Measured properties

Task: give the experimental result for La3Ga5GeO14.
Answer: piezoelectric coefficient d11 6.59 pC/N

Task: give the experimental result for SiO2 (quartz, x-cut).
Answer: piezoelectric coefficient d11 2.3 pC/N

Task: give the experimental result for SiO2 (α-quartz, left-handed; sign reversed for right-handed).
Answer: piezoelectric coefficient d11 2.31 pC/N

Task: give the experimental result for La3Ta0.5Ga5.5O14 (langasite type, 298 K).
Answer: piezoelectric coefficient d11 7.1 pC/N